Values from experiment

compound, source, refractive index
"BaGe4O9 (at 589 nm, hexagonal, least principal value)", measured, 1.78
"Kr (at 589 nm, solid, 67 K)", measured, 1.367